{"formula": "Cr0.99Rh0.01 (as-cast, approximate)", "source": "lab-measured", "Vickers hardness [kgf/mm²]": 220}
{"formula": "CuS (covellite, natural mineral, mean)", "source": "lab-measured", "Vickers hardness [kgf/mm²]": 72}
{"formula": "Pd (Fm-3m, fcc)", "source": "lab-measured", "Vickers hardness [kgf/mm²]": 40}
{"formula": "Ni3B (film, boride layer grown by boriding the metal)", "source": "lab-measured", "Vickers hardness [kgf/mm²]": 900}
{"formula": "ZrB2 (P6/mmm, AlB2 type, 50 g load)", "source": "lab-measured", "Vickers hardness [kgf/mm²]": 2200}
{"formula": "CaCO3 (R-3c, (10-11) face, calcite, cleavage face, toward the lateral-edge corner (Randecke), 10 um indent diagonal, Meyer exponent 1.97)", "source": "lab-measured", "Vickers hardness [kgf/mm²]": 107.5}
{"formula": "Ni (polycrystal, 96.2% dense, field-sintered powder)", "source": "lab-measured", "Vickers hardness [kgf/mm²]": 228}
{"formula": "Pt0.6857Pd0.3143", "source": "lab-measured", "Vickers hardness [kgf/mm²]": 110}
{"formula": "Pt (film, as electroplated from aqueous hexahydroxyplatinate bath)", "source": "lab-measured", "Vickers hardness [kgf/mm²]": 120}
{"formula": "EuF2 ((111) face)", "source": "lab-measured", "Vickers hardness [kgf/mm²]": 264}
{"formula": "MoB (β, orthorhombic)", "source": "lab-measured", "Vickers hardness [kgf/mm²]": 2500}
{"formula": "AuAgTe4 (sylvanite, 30 g load, mean of natural mineral grains)", "source": "lab-measured", "Vickers hardness [kgf/mm²]": 89.7}